Laboratory data

formula	resistivity (lab-measured) [μΩ cm]
Ag (150 K)	0.726
V2AsC (211 MAX phase, 300 K)	64
Cs (conductivity, solid, 292.5 K)	21.1
WB (Cmcm, β, orthorhombic Bf CrB-type)	25